formula	stacking-fault energy (lab-measured) [J/m²]
Cu0.915Al0.085 (intrinsic fault, 298 K)	0.017
TiC (estimated from observed dislocation dissociation)	0.17
Cu (fcc, intrinsic)	0.045
Pt	0.32
Au (intrinsic fault)	0.03
Co (P63/mmc, hcp (ε), 423 K)	0.025
Mo0.97W0.03Si2 (I4/mmm, (110) face, C11b, nominal composition)	0.36
Pd0.4Ag0.6 (intrinsic fault, 298 K)	0.075
Ti0.46Al0.54 (P4/mmm, gamma, L1_0, superlattice intrinsic fault on {111}, image-shift corrected, 298 K)	0.14
Si	0.058
Pt (fcc)	0.32
Cu0.805Zn0.195 (α-brass, approximate value; alloy CuZn20, nominal 20 wt% Zn)	0.018